Values from experiment

- Mg (99.97% pure, extruded, rolled or forged, 298 K): thermal conductivity (experimental) 167 W/(m K)
- ThO2 (sample density 9110 kg/m3, 800 K): thermal conductivity (experimental) 4.7 W/(m K)